Experimental results

Mg3Al2Si3O12 (pyrope, garnet, 296 K) by measurement -> unit cell a = 11.454 Å
Ca6Al2(SO4)3(OH)12(H2O)26 (P31c, ettringite) by measurement -> unit cell a = 11.23 Å, c = 21.44 Å
Ag0.957Sn0.043 (291 K) by measurement -> unit cell a = 4.095 Å
MnTa2O6 (columbite type, disordered, metal atoms statistically distributed) by measurement -> unit cell a = 4.75 Å, b = 5.74 Å
GaN (P63mc, wurtzite) by measurement -> unit cell a = 3.186 Å, c = 5.178 Å
KTiF4 by measurement -> unit cell a = 7.944 Å, b = 7.75 Å, c = 12.195 Å
Cu9Al4 (P-43m, simple cubic) by measurement -> unit cell a = 8.68 Å
CaSiO3 (parawollastonite) by measurement -> unit cell a = 15.42 Å, b = 7.32 Å, c = 7.07 Å